Measured properties

[measured] SiO2 (α-quartz): piezoelectric coefficient e11 = 0.1711 C/m²
[measured] La3Ga5.5Nb0.5O14: piezoelectric coefficient e11 = 0.44 C/m²
[measured] AlPO4 (berlinite): piezoelectric coefficient e11 = -0.3 C/m²
[measured] Ca3TaGa3Si2O14 (langasite type, 290 K): piezoelectric coefficient e11 = -0.41 C/m²